K2La2Ti3O10
Band gap: 3.6 eV

lanthanum pentanickel
Band gap: 0 eV